Measured properties

- (ZrO2)92(Y2O3)7.95(Tb4O7)0.05 (Fm-3m, powder, cubic (c-ZrO2), as-grown, before annealing): unit cell (measured) a = 5.14 Å
- LiCrP2O7: unit cell (measured) a = 4.79 Å, b = 8 Å, c = 6.91 Å
- ZnSe (P63mc, wurtzite, metastable phase): unit cell (measured) a = 4 Å
- Fe2.662Cr0.384Al0.477Si0.477 (Fm-3m, powder, DO3, 298 K): unit cell (measured) a = 5.72 Å
- CoCl2(H2O)2: unit cell (measured) a = 7.32 Å
- AlOCl (powder): unit cell (measured) a = 3.61 Å, b = 7.67 Å, c = 3.62 Å
- Fe1.7Ni0.3Nb (P63/mmc, powder, C14): unit cell (measured) a = 4.84 Å, c = 7.89 Å
- Cs2TlVF6 (Fm-3m, powder, elpasolite): unit cell (measured) a = 9.23 Å